[measured] NaClO3 (from single-crystal elastic constants, 298 K): bulk modulus = 25.9 GPa
[measured] NaBr (298 K): bulk modulus = 19.6 GPa
[measured] Mg2SiO4 (γ): bulk modulus = 184 GPa
[measured] As2Se3 (amorphous): bulk modulus = 14 GPa
[measured] MgO (approximate consensus of experiments, 300 K): bulk modulus = 160.5 GPa
[measured] NaF (from single-crystal elastic constants, 298 K): bulk modulus = 49.4 GPa
[measured] MgAl2O4 (Fd-3m, spinel, natural crystal, adiabatic, before heat treatment, 488 K): bulk modulus = 204 GPa
[measured] InAs (from single-crystal elastic constants, 77.4 K): bulk modulus = 61.6 GPa
[measured] GdAlO3 (perovskite, isotropic aggregate): bulk modulus = 203 GPa
[measured] RbBr (Fm-3m, NaCl structure, 298 K): bulk modulus = 13.82 GPa
[measured] CuInSe2 (I-42d, chalcopyrite): bulk modulus = 48 GPa
[measured] Pm (298 K): bulk modulus = 38 GPa
[measured] ZnF2 (P42/mnm, rutile, adiabatic, Hill average of single-crystal constants, 298 K): bulk modulus = 110.54 GPa
[measured] GaP (F-43m, zincblende): bulk modulus = 88 GPa
[measured] CaF2 (fluorite, isotropic polycrystalline average): bulk modulus = 86.4 GPa
[measured] Cd: bulk modulus = 50.3 GPa
[measured] Mg1.8Fe0.2SiO4 (olivine, adiabatic, isotropic average, 1500 K): bulk modulus = 107.8 GPa
[measured] Na0.65WO3 (cubic, adiabatic, from measured single-crystal constants, 431 K): bulk modulus = 170 GPa
[measured] Ba8Ge43 (3 framework vacancies per formula unit, 298 K): bulk modulus = 52.8 GPa
[measured] GaP: bulk modulus = 91.43 GPa
[measured] Pu: bulk modulus = 54.4 GPa
[measured] Ni (Fm-3m, fcc, adiabatic, 293 K): bulk modulus = 184 GPa
[measured] RbI (Fm-3m, B1 (NaCl-type)): bulk modulus = 11 GPa
[measured] Tl (300 K): bulk modulus = 35.9 GPa